Reported measurements

According to lab measurements, LaAlO3 has a static permittivity of 24.
In the laboratory, MgTiO3 (ceramic, at 1 MHz) shows a static permittivity of 17.